Values from experiment

Experiments find that Ni (chemisorption, for N2) has a heat of adsorption of 41.8 kJ/mol. Experiments find that Pd ((110) face, desorption energy at coverage 0.1, assumed prefactor 1e15 /s, for Xe, 100 K) has a heat of adsorption of 46.9 kJ/mol.